CdTe (impurity concentration 1e16 cm-3, 300 K) was studied experimentally, and its hole mobility equals 80 cm²/(V s).
As measured, MnO (Hall, 1216 to 1483 K) is found to have a hole mobility of 0.1 cm²/(V s).
As measured, Cu2FeSnSe4 (film, 8e+20 carriers per cm³, p-type, polycrystalline, spray pyrolysis, post-selenized, Hall) is found to have a hole mobility of 4.58 cm²/(V s).
InAs (300 K) was studied experimentally, and its hole mobility equals 500 cm²/(V s).
SiC (F-43m, film, 3.9e+17 carriers per cm³, 3C, p-type, TMA-doped, substrate removed, Hall) was studied experimentally, and its hole mobility equals 20.1 cm²/(V s).
CoSb3 (3e+18 carriers per cm³, skutterudite, p-type, approximate value, 298 K) was studied experimentally, and its hole mobility equals 2300 cm²/(V s).
As measured, ZnO (film, 1.9e+17 carriers per cm³, p-type, Sb-doped, on sapphire) is found to have a hole mobility of 7.7 cm²/(V s).
As measured, InSb (1e+16 carriers per cm³, I, p-type, 90 K) is found to have a hole mobility of 4000 cm²/(V s).
HgTe (F-43m, zinc blende, Hall, 300 K) was studied experimentally, and its hole mobility equals 200 cm²/(V s).
As measured, GaAs (film, 3.9e+15 carriers per cm³, p-type, Ge-doped, strongly compensated, MBE at 620 C, Hall, 300 K) is found to have a hole mobility of 316 cm²/(V s).
As measured, PbS (intrinsic, 298 K) is found to have a hole mobility of 1000 cm²/(V s).
GaAs (film, 2.6e+19 carriers per cm³, p-type, carbon-doped, Hall, 300 K) was studied experimentally, and its hole mobility equals 88 cm²/(V s).